Tb2O3
Bandgap: 3.8 eV

Pr2O3
Bandgap: 3.8 eV